| composition | thermal conductivity [W/(m K)], measured |
|---|---|
| Si (1500 K) | 23 |
| Nb | 55 |
| Al2O3 (R-3c, ceramic, α (corundum), high-density sintered, >99.9 wt% Al2O3, 298 K) | 39 |
| BeO (ceramic, 99.6% purity) | 250 |
| MoSi2 | 66 |
| Lu (300 K) | 16 |
| Dy (polycrystal, 600 K) | 12 |
| ThO2 (311 K) | 15 |
| Ge (diamond cubic, 298 K) | 59 |
| UO2 (1500 K) | 2.6 |
| Na0.27Ca0.73Al1.73Si2.27O8 (powder, bytownite, bulk mineral average, from water-saturated powder) | 1.5 |
| HfC (Fm-3m, rock salt) | 22 |
| SiO2 (quartz, in the basal plane, 200 K) | 9.5 |
| U (273 K) | 24 |
| Cu (polycrystal, 99.92% Cu, 0.04% O) | 391 |
| Mg0.08Fe1.92SiO4 (polycrystal, olivine (fayalite), average over crystal orientations, 298 K) | 3.2 |